Values from experiment

Co2CrGa (Fm-3m, L2_1 Heusler) was studied experimentally, and its saturation moment per atom equals 0.752 μB.
As measured, RhNiMnSn (Fm-3m, L2_1 Heusler) is found to have a saturation moment per atom of 1.01 μB.